{"formula": "SiC (sample density 3100 kg/m3, 293 K)", "source": "measured", "Young's modulus [GPa]": 410}
{"formula": "Y", "source": "measured", "Young's modulus [GPa]": 65}
{"formula": "Al2O3", "source": "measured", "Young's modulus [GPa]": 403}
{"formula": "HfC (Fm-3m, NaCl type)", "source": "measured", "Young's modulus [GPa]": 514}
{"formula": "MgO (ceramic, dense, single-phase, 298 K)", "source": "measured", "Young's modulus [GPa]": 316}
{"formula": "Au (99.99% purity, 473 K)", "source": "measured", "Young's modulus [GPa]": 75}
{"formula": "Ta (fibre)", "source": "measured", "Young's modulus [GPa]": 193}
{"formula": "Tl (α (hexagonal))", "source": "measured", "Young's modulus [GPa]": 8.1}
{"formula": "Ti (film, 50 nm layer in graded coating)", "source": "measured", "Young's modulus [GPa]": 140}
{"formula": "SiO2 (alpha-quartz, along a)", "source": "measured", "Young's modulus [GPa]": 78}
{"formula": "CsBr (Pm-3m, polycrystal, CsCl structure, Voigt-Reuss-Hill average of single-crystal constants, 298 K)", "source": "measured", "Young's modulus [GPa]": 22.39}
{"formula": "Ni (commercially pure, as cast, 298 K)", "source": "measured", "Young's modulus [GPa]": 207}
{"formula": "Mg (140 K)", "source": "measured", "Young's modulus [GPa]": 48}
{"formula": "Al2O3 (ceramic, sintered body, density not fully theoretical, 1773 K)", "source": "measured", "Young's modulus [GPa]": 145.14}
{"formula": "MgO (ceramic, 293 K)", "source": "measured", "Young's modulus [GPa]": 250}
{"formula": "Ni (polycrystal, fcc)", "source": "measured", "Young's modulus [GPa]": 222.5}
{"formula": "Ba8Zn7Ge39 (298 K)", "source": "measured", "Young's modulus [GPa]": 101}
{"formula": "Ir (298 K)", "source": "measured", "Young's modulus [GPa]": 538.3}
{"formula": "Co", "source": "measured", "Young's modulus [GPa]": 199}
{"formula": "Au (polycrystal, 573 K)", "source": "measured", "Young's modulus [GPa]": 71.59}
{"formula": "SiC (ceramic, direct sintered, density 3.10 g/cm3, 293 K)", "source": "measured", "Young's modulus [GPa]": 400}
{"formula": "MgO (ceramic, 1573 K)", "source": "measured", "Young's modulus [GPa]": 220}
{"formula": "Ti3Si0.5Al0.5C2 (polycrystal, 298 K)", "source": "measured", "Young's modulus [GPa]": 322}
{"formula": "Sb (polycrystal, 293 K)", "source": "measured", "Young's modulus [GPa]": 77.7}